composition & method & formation enthalpy [kJ/mol] \\
\hline
Al2(SO4)3(H2O)18 (298 K) & experiment & -8878.9 \\
NaI (298 K) & experiment & -288 \\
EuCl2 (orthorhombic) & experiment & -812 \\
P4S10 (P-1, 298 K) & experiment & -309.2 \\
NiH0.5 (298 K) & experiment & -2 \\
HfN & experiment & -371 \\
TaS2 (298.15 K) & experiment & -354 \\
C (diamond, 298 K) & experiment & 2.07 \\
MnS2 (cubic, 298 K) & experiment & -207.1 \\
ZnSeO3 (α, 298.15 K) & experiment & -636.8 \\
Mn2O3 (orthorhombic, 298 K) & experiment & -958.1 \\
P4S3 (orthorhombic, 298 K) & experiment & -154.4 \\
Ba3N2 (298 K) & experiment & -376.1 \\
AlI3 (298 K) & experiment & -313.8 \\
Ni3P & experiment & -222 \\
TiB (298 K) & experiment & -160.25 \\